Q: What Curie-Weiss temperature has been measured for ErCu4Al8 (I4/mmm, ThMn12 type)?
A: -10 K.

Q: What Curie-Weiss temperature has been measured for Y0.35Ca0.65MnO3 (orthorhombic perovskite, second fit region, at lower temperature, below charge ordering)?
A: -201 K.